Laboratory data

Experiments find that CdSe (majority carrier, lightly doped, 300 K) has an electron mobility of 600 cm²/(V s).

Experiment gives SiC (P63mc, 1.9e+19 carriers per cm³, 6H, n-type, sublimation-grown bulk) an electron mobility of 34 cm²/(V s).

Experiments find that ZnSnN2 (amorphous, film, 8.4e+18 carriers per cm³, n-type, annealed at 350 °C, X-ray amorphous, nanocrystalline, Hall) has an electron mobility of 5.54 cm²/(V s).

Experiments find that PbTe (7.2e+19 carriers per cm³, n-type, 0.87 at.% Bi, Hall, 77 K) has an electron mobility of 360 cm²/(V s).

Experiments find that PbSe (1e+20 carriers per cm³, face-centred cubic, n-type, 1% Sb-doped, Hall, 298 K) has an electron mobility of 173 cm²/(V s).

Experiments find that Si (film, maximum, strongly oriented rf sputtered film on sapphire) has an electron mobility of 256 cm²/(V s).

Experiments find that AlP (relatively pure samples, Hall, 300 K) has an electron mobility of 80 cm²/(V s).

Experiment gives ZnO (film, 2.7e+20 carriers per cm³, Ga-doped, sputtered on glass at 175 C) an electron mobility of 23 cm²/(V s).

Experiment gives In0.13Ga0.87Sb (film, 4.7e+15 carriers per cm³, n-type LPE layer, temperature not stated in table) an electron mobility of 13800 cm²/(V s).

Experiments find that In0.72Ga0.28As0.60P0.40 (film, 9.8e+17 carriers per cm³, Ge-doped n-type LPE layer, nominal composition, Hall, 77 K) has an electron mobility of 1403 cm²/(V s).

Experiments find that InP (film, 1.2e+14 carriers per cm³, n-type, VPE-grown, 300 K) has an electron mobility of 6060 cm²/(V s).

Experiment gives FeSi2 (Cmce, polycrystal, β, Co-doped, n-type, bulk or thin film, 298 K) an electron mobility of 0.3 cm²/(V s).